Reported measurements

By experiment, one obtains for Mg(BH4)2 (β, 298 K) a unit cell of a = 37.072 Å, b = 18.648 Å, c = 10.912 Å.

By experiment, one obtains for Pr(OH)2Cl (1s monoclinic) a unit cell of a = 6.211 Å.

Measurements on K3YSi3O8(OH)2 yield a unit cell of a = 13.53 Å, b = 13.17 Å, c = 5.867 Å.

Measurements on Mg3(PO4)2(H2O)8 (bobierrite) yield a unit cell of a = 4.667 Å, b = 27.926 Å, c = 10.067 Å.

Measurements on Hg(CN)2(HgO) yield a unit cell of a = 18.901 Å, b = 3.9 Å, c = 7.078 Å.

Measurements on NiCO3 (R-3c, gaspeite) yield a unit cell of a = 4.609 Å, c = 14.737 Å.

By experiment, one obtains for Cu6Si6O18(H2O)6 (dioptase) a unit cell of a = 14.61 Å, c = 7.8 Å.

Measurements on Mg1.71Mn1.29BO5 (takéuchite) yield a unit cell of a = 27.584 Å, b = 12.561 Å, c = 6.027 Å.

Measurements on InAs (298 K) yield a unit cell of a = 6.07 Å.

Measurements on Tm2TeO6 (hexagonal) yield a unit cell of a = 10.39 Å, c = 9.85 Å.

Measurements on MnOOH (manganite) yield a unit cell of a = 8.88 Å, b = 5.25 Å, c = 5.71 Å.

By experiment, one obtains for TmFCl (P4/nmm, PbFCl type) a unit cell of a = 3.956 Å, c = 6.849 Å.

By experiment, one obtains for Sr5.08Ba4.9Eu0.02(PO4)6Cl2 (P63/m, apatite) a unit cell of a = 10.027 Å, c = 7.41 Å.

Measurements on Fe3C (cementite) yield a unit cell of a = 5.089 Å, b = 6.743 Å, c = 4.524 Å.

Measurements on Pb2As2S5 (dufrénoysite) yield a unit cell of a = 7.9 Å.

By experiment, one obtains for Mg9(SiO4)4(OH)2 (hydroxyl-clinohumite, P21/b setting, a unique, alpha 100.6 deg) a unit cell of a = 4.747 Å, b = 10.284 Å, c = 13.695 Å.

Measurements on Cu2Cd2F6S (rhombohedral, hexagonal axes) yield a unit cell of a = 15.238 Å, c = 18.34 Å.

Measurements on NiAl (Pm-3m, B2) yield a unit cell of a = 2.882 Å.

By experiment, one obtains for (NH4)2PdCl4 (P4/mmm, H1_5 tetragonal) a unit cell of a = 7.218 Å, c = 4.27 Å.

By experiment, one obtains for CdNa3P3O10(H2O)12 a unit cell of a = 14.835 Å, b = 9.397 Å, c = 15.244 Å.

By experiment, one obtains for LaGaO3 (E2_1 (perovskite type), listed as cubic) a unit cell of a = 3.9 Å.

By experiment, one obtains for InAs (zincblende, 300 K) a unit cell of a = 6.058 Å.

Measurements on Ag2Te (monoclinic) yield a unit cell of a = 8.15 Å, b = 4.47 Å.

Measurements on Rh50Al47Cu3 (Pm-3m, CsCl-type B2) yield a unit cell of a = 2.973 Å.